Values from experiment

| composition | superconducting temperature [K], experimental |
|---|---|
| Ho1.2Mo6Se8 | 6.1 |
| TlBa2Ca3Cu4O11 (1234, oxygen-deficient, O11-delta) | 130 |
| YRh4B4 (CeCo4B4 type) | 11 |
| YBa2Cu3O7 (film, oxygen-deficient O7-x, x not stated; MOCVD film on SrTiO3 (100)) | 83 |
| Nb3Pb (Pm-3n, A15) | 8 |
| V | 5.4 |
| (Ni0.33Zr0.67)0.85V0.15 (amorphous) | 1.8 |
| Nb3Ge (Pm-3n, A-15, CVD sample, before irradiation) | 21 |
| Ge10Ir4Y5 (tP38 (Co4Sc5Si10 type)) | 2.6 |
| SrTiO3 (perturbed perovskite, doped n-type, maximum over carrier concentration) | 0.65 |
| Ta (natural isotopic composition) | 4.4 |
| TmBa2Cu3O6.95 (orthorhombic 123, approximate, value for the 123 family) | 90 |
| YBa2Cu3O7 (oxygen deficient (O7-x)) | 95 |
| Nb0.525N0.475 (nitrided wire) | 16 |
| Al (film) | 4.2 |
| YBa2(Cu0.92Fe0.08)3O7 (zero resistance) | 34 |
| La1.8Sr0.2CuO4 | 39 |
| B4Rh4Tm (oC108 (B4LuRh4 type)) | 5.4 |
| Si (doped with 5-8% boron, p-type) | 0.35 |
| HgBa2Ca2Cu3O8 (powder, Hg-1223, oxygen excess delta) | 134 |
| Nb60Ni40 (amorphous, liquid-quenched) | 1.5 |
| Cu1.2Mo6S8 (film, evaporated film, also contains free Mo) | 8.9 |
| Gd1.2Mo6S8 (upper end (onset) of transition range, zero pressure) | 1.3 |
| Ga (Ga type) | 1.1 |